Laboratory data

- Dy (paramagnet to spiral): Néel temperature (measured) 178 K